Measured properties

Q: What heat capacity has been measured for NH4NO3 (orthorhombic, 298 K)?
A: 140.16 J/(mol K).

Q: What heat capacity has been measured for Ga2O3 (298 K)?
A: 92.05 J/(mol K).

Q: What heat capacity has been measured for Nb (mean over range, 273 to 373 K)?
A: 25.1 J/(mol K).

Q: What heat capacity has been measured for Sm?
A: 29.55 J/(mol K).

Task: give the experimental result for Na (Im-3m, bcc).
Answer: heat capacity 28.39 J/(mol K)

Q: What heat capacity has been measured for FeO1.056 (298 K)?
A: 50.83 J/(mol K).

Task: give the experimental result for NiSi (293 K).
Answer: heat capacity 45.63 J/(mol K)

Q: What heat capacity has been measured for Be (300 K)?
A: 16.46 J/(mol K).

Q: What heat capacity has been measured for NaNO3 (293 K)?
A: 97.75 J/(mol K).

Task: give the experimental result for Cu(NO3)2(H2O)6.
Answer: heat capacity 408 J/(mol K)

Q: What heat capacity has been measured for Ti (hexagonal, 298 K)?
A: 25.06 J/(mol K).

Task: give the experimental result for SiC (ceramic, sintered, 293 K).
Answer: heat capacity 28.6 J/(mol K)

Q: What heat capacity has been measured for Se (mean over 0-100 C, 273 to 373 K)?
A: 26.8 J/(mol K).

Q: What heat capacity has been measured for Au (mean over the temperature range, 273 to 373 K)?
A: 26 J/(mol K).

Task: give the experimental result for Y.
Answer: heat capacity 25.8 J/(mol K)

Task: give the experimental result for CaF2 (cubic).
Answer: heat capacity 71.16 J/(mol K)

Task: give the experimental result for NH4Al(SO4)2(H2O)12 (298.15 K).
Answer: heat capacity 683.2 J/(mol K)

Q: What heat capacity has been measured for GaAs (298 K)?
A: 46.23 J/(mol K).

Task: give the experimental result for BeCl2 (beta, 298 K).
Answer: heat capacity 62.43 J/(mol K)

Q: What heat capacity has been measured for Fe2SiO4 (Pnma, fayalite, 298 K)?
A: 132.88 J/(mol K).

Q: What heat capacity has been measured for CaSiO3 (wollastonite, mean over range, 273 to 373 K)?
A: 90.5 J/(mol K).

Task: give the experimental result for Gd3Sc2Ga3O12.
Answer: heat capacity 386 J/(mol K)

Q: What heat capacity has been measured for Ca2SiO4 (γ (olivine), 298 K)?
A: 126.7 J/(mol K).

Task: give the experimental result for Ge2Sb2Te5 (film, fcc, 298 K).
Answer: heat capacity 211 J/(mol K)

Q: What heat capacity has been measured for Re (P63/mmc, hcp, 298.15 K)?
A: 25.48 J/(mol K).

Q: What heat capacity has been measured for As (mean specific heat)?
A: 25.5 J/(mol K).

Task: give the experimental result for KNO2 (298 K).
Answer: heat capacity 107.4 J/(mol K)

Task: give the experimental result for Tm (298 K).
Answer: heat capacity 27.2 J/(mol K)

Q: What heat capacity has been measured for Co (mean over range, 273 to 373 K)?
A: 25.2 J/(mol K).

Task: give the experimental result for I2 (orthorhombic, 298 K).
Answer: heat capacity 54.44 J/(mol K)

Q: What heat capacity has been measured for Fe3O4 (300 K)?
A: 148 J/(mol K).

Task: give the experimental result for W (average value for solid).
Answer: heat capacity 23.9 J/(mol K)